Experimental results

compound	solid solubility (lab-measured) [per cm³]
Si (for P, 1373 K)	1.5e+21
Si (for B, 1173 K)	1e+20
Si (some tabulated values extrapolated from lower temperatures, for Na, 1473 K)	9e+18
Si (for Ga, 1523 K)	4e+19
Si (near the melting point of Si, for C)	4e+17
GaAs (for Cu, 973 K)	1.8e+17
GaAs (maximum, for Si)	2e+20
Si (maximum, for Ga)	4e+19
SiC (maximum, for Al)	1.1e+21
Ge (maximum, for P, 873 K)	2e+20
Si (maximum, for As, 1373 to 1573 K)	2e+21
Si (maximum, for C, 1693 K)	3e+17
GaAs (melt-grown, for S)	4e+18
SiC (for Al, 2573 K)	7e+20
Si (maximum, for Pd)	3e+16
SiC (solubility limit, for Y)	9.5e+15